Measured properties

Researchers measured Al (L2,3 (2p), for Al) and found that its core-level binding energy is 73.1 eV.
Researchers measured Au (4f7/2, calibration reference, for Au) and found that its core-level binding energy is 83.98 eV.
When Ga2O3 (3d, for Ga) is measured, the core-level binding energy is 20.5 eV.
When K2UF6 (4f7/2, for U) is measured, the core-level binding energy is 384.5 eV.
When K2Pd(SCN)4 (1s, for C) is measured, the core-level binding energy is 284.7 eV.
When Sb2O5 (3d5/2, for Sb) is measured, the core-level binding energy is 530.4 eV.
When U (4d5/2, for U) is measured, the core-level binding energy is 736.5 eV.
When LaMnO3 (powder, perovskite, Mn 2p3/2, deconvoluted Mn4+ component, for Mn) is measured, the core-level binding energy is 643 eV.
Researchers measured Sb (4s, for Sb) and found that its core-level binding energy is 152 eV.
When Cu2O (film, Cu 2p3/2, oxide film on copper, for Cu) is measured, the core-level binding energy is 932.1 eV.
When HgCl2 (2p3/2, for Cl) is measured, the core-level binding energy is 198.9 eV.
When Pb(OH)2 (4f7/2, for Pb) is measured, the core-level binding energy is 138.4 eV.
When NaI (1s, for Na) is measured, the core-level binding energy is 1071.4 eV.
Researchers measured Zn0.97Mn0.03O (film, 2p3/2, nominal 3 at.% Mn, for Zn) and found that its core-level binding energy is 1021.2 eV.
When ZrO2 (powder, O 1s, lattice oxygen, catalyst support sample P, for O) is measured, the core-level binding energy is 529.7 eV.
When Cu (3p1/2, for Cu) is measured, the core-level binding energy is 77.3 eV.
When Zn0.45Cr0.05Te0.5 (F-43m, film, zincblende, 2p3/2, film with minor Cr-related phases, for Zn, 298 K) is measured, the core-level binding energy is 1021.8 eV.
When Mn (2s, for Mn) is measured, the core-level binding energy is 769.1 eV.
Researchers measured Cu0.9Pd0.1 (3d5/2, for Pd) and found that its core-level binding energy is 335.4 eV.
Researchers measured C3N4 (powder, graphitic, 1s, sp2 nitrogen in C=N-C, for N, 298 K) and found that its core-level binding energy is 398.6 eV.
When BiOBr (powder, Bi 4f5/2, Bi3+ component, microplates, for Bi) is measured, the core-level binding energy is 165.4 eV.
When Os (4f7/2, for Os) is measured, the core-level binding energy is 50.6 eV.
Researchers measured ZnO (film, O 1s, PLD film on quartz, C 1s at 284.8 eV, for O) and found that its core-level binding energy is 530.4 eV.
When Se (3s, from valence band top, for Se) is measured, the core-level binding energy is 229.6 eV.
When Cu2ZnSnS4 (film, 3d3/2, PLD film, annealed, for Sn) is measured, the core-level binding energy is 495 eV.
When Na2SO4 (2p, for S) is measured, the core-level binding energy is 169 eV.
When Si ((100) face, 2p, p-type, highly doped (0.01 ohm cm), hydrogen-passivated surface, for Si) is measured, the core-level binding energy is 99.34 eV.
When Au (4f7/2, calibration reference, relative to Fermi level, for Au) is measured, the core-level binding energy is 84 eV.
Researchers measured K2NaPdF6 (3d5/2, for Pd) and found that its core-level binding energy is 338.2 eV.
When C (film, graphene, C 1s, multilayer on Cu, after air exposure, for C) is measured, the core-level binding energy is 284.4 eV.
Researchers measured Th (5d5/2, for Th) and found that its core-level binding energy is 85.4 eV.
Researchers measured K3Cr(SCN)6 (2p3/2, for Cr) and found that its core-level binding energy is 577.7 eV.